Reported measurements

As measured, Si3N4 (ceramic, gas-pressure sintered at 1900 C, with beta seeds) is found to have a thermal conductivity of 106 W/(m K). BeO (311 K) was studied experimentally, and its thermal conductivity equals 209 W/(m K). TaC (298 K) was studied experimentally, and its thermal conductivity equals 27 W/(m K). ThO2 (cubic) was studied experimentally, and its thermal conductivity equals 14.2 W/(m K).